## SeO2 (298.15 K)
Measured results
heat capacity: 58.23 J/(mol K)

## Ba (Im-3m, bcc)
Measured results
heat capacity: 26.1 J/(mol K)

## Pt (commercial purity, 273 K)
Measured results
heat capacity: 25.8 J/(mol K)

## AgCl (298 K)
Measured results
heat capacity: 50.79 J/(mol K)

## In (298 K)
Measured results
heat capacity: 27.5 J/(mol K)

## Rh (293 K)
Measured results
heat capacity: 25.1 J/(mol K)

## Re (P63/mmc, hcp, 273 to 293 K)
Measured results
heat capacity: 25.41 J/(mol K)

## Cu (298 K)
Measured results
heat capacity: 24.74 J/(mol K)

## Fe2SiO4 (Fd-3m, γ, spinel, from fitted heat capacity equation, 298 K)
Measured results
heat capacity: 130.2 J/(mol K)

## W (mean 0-100 C, 273 to 373 K)
Measured results
heat capacity: 23.9 J/(mol K)

## Mg(OH)2 (brucite, 292 to 323 K)
Measured results
heat capacity: 76 J/(mol K)

## BaTiO3 (ceramic, 295 K)
Measured results
heat capacity: 101.4 J/(mol K)